[measured] CdS: cohesive energy = 538 kJ/mol
[measured] Ag (standard enthalpy of atomisation, 298 K): cohesive energy = 285 kJ/mol
[measured] Au (sublimation enthalpy at 25 C, 298 K): cohesive energy = 344 kJ/mol
[measured] Be (standard enthalpy of atomisation, 298 K): cohesive energy = 324 kJ/mol
[measured] Li (enthalpy of atomisation): cohesive energy = 159 kJ/mol
[measured] Ba (standard sublimation enthalpy): cohesive energy = 176 kJ/mol
[measured] KCl (enthalpy of atomisation at 298 K, 298 K): cohesive energy = 648 kJ/mol
[measured] Ni (enthalpy of atomisation at 298 K, 298 K): cohesive energy = 430 kJ/mol
[measured] Sn (enthalpy of atomization at 298 K, 298 K): cohesive energy = 302 kJ/mol
[measured] Pd (enthalpy of formation of gas at 298 K, 298 K): cohesive energy = 378 kJ/mol
[measured] Be (enthalpy of sublimation or atomization): cohesive energy = 322 kJ/mol
[measured] MnS (enthalpy of atomisation at 298 K, 298 K): cohesive energy = 774 kJ/mol
[measured] Te (enthalpy of atomization): cohesive energy = 199 kJ/mol
[measured] Au (sublimation enthalpy at 298.15 K, 298 K): cohesive energy = 368 kJ/mol
[measured] K (sublimation enthalpy at 298 K, 298 K): cohesive energy = 89 kJ/mol
[measured] Ga (orthorhombic, atomisation enthalpy at 298 K, 298 K): cohesive energy = 272 kJ/mol
[measured] Li (standard enthalpy of atomisation at 298 K, 298 K): cohesive energy = 159 kJ/mol
[measured] Ti (enthalpy of atomization at 298 K, 298 K): cohesive energy = 469 kJ/mol
[measured] Sn (enthalpy of formation of gaseous atoms at 298 K, 298 K): cohesive energy = 302 kJ/mol
[measured] Ho (atomisation enthalpy at 298 K, 298 K): cohesive energy = 301 kJ/mol
[measured] V (sublimation enthalpy to monatomic gas at 298 K, 298 K): cohesive energy = 514 kJ/mol
[measured] Si (atomization enthalpy at 0 K, 0 K): cohesive energy = 451 kJ/mol
[measured] Si (atomisation enthalpy at 298 K, 298 K): cohesive energy = 456 kJ/mol
[measured] C (standard enthalpy of atomisation from standard state, not 0 K): cohesive energy = 717 kJ/mol